Experimental results

| compound | unit cell, experimental |
|---|---|
| Nb (Im-3m, bcc, 295 K) | a = 3.31 Å |
| NaZn(H2O)2BP2O8(H2O) (hexagonal) | a = 9.46 Å |
| Cu1.85Ag0.60Pb0.70Bi4.40S9 (cupromakovickyite) | a = 13.4 Å, b = 4.01 Å, c = 29.93 Å |
| ZrN0.77 (Fm-3m, polycrystal, NaCl type) | a = 4.57 Å |